| Material | $E_g$ (eV) |
|---|---|
| Pb3Yb | 0 |
| Zn3GaInS6 | 3.26 |